Al0.555Ni0.445 (for Co, 1323 to 1623 K) by measurement -> diffusion prefactor D0 0.0072 cm²/s
Pt (dilute, for Pt) by measurement -> diffusion prefactor D0 0.22 cm²/s